| compound | melting point [°C], experimental |
|---|---|
| K7.2Sm3.6(SO4)9 (congruent) | 1050 |